Laboratory data

GaS (at 694.3 nm, d16, relative to GaAs d14) by measurement -> second-harmonic coefficient 135 pm/V
LiNbO3 (d31) by measurement -> second-harmonic coefficient -4.4 pm/V
KNbO3 (d33) by measurement -> second-harmonic coefficient -19.5 pm/V
ZnS (P63mc, at 1064 nm, α, d31) by measurement -> second-harmonic coefficient 6.2 pm/V
LiGaS2 (d24, for mid-infrared use) by measurement -> second-harmonic coefficient 5.2 pm/V
ZnGeP2 (I-42d, chalcopyrite, d14) by measurement -> second-harmonic coefficient 74 pm/V
RbH2AsO4 (at 694.3 nm, d36) by measurement -> second-harmonic coefficient 0.45 pm/V
ZnSe (at 1058 nm, d36) by measurement -> second-harmonic coefficient 26.6 pm/V
LiNbO3 (at 1064 nm, d333) by measurement -> second-harmonic coefficient 25.2 pm/V
KH2AsO4 (at 694.3 nm, d14) by measurement -> second-harmonic coefficient 0.39 pm/V
RbH2AsO4 (at 694.3 nm, tetragonal, d36, relative to KDP) by measurement -> second-harmonic coefficient 0.394 pm/V
LiGaS2 (d24) by measurement -> second-harmonic coefficient 5.2 pm/V
K3Li2Nb5O15 (at 1060 nm, d33) by measurement -> second-harmonic coefficient 12.7 pm/V
LiTaO3 (R3c, at 1060 nm, d33, congruent composition) by measurement -> second-harmonic coefficient 14 pm/V
CsH2AsO4 (at 1060 nm) by measurement -> second-harmonic coefficient 0.4 pm/V
BiB3O6 (d36) by measurement -> second-harmonic coefficient 2.4 pm/V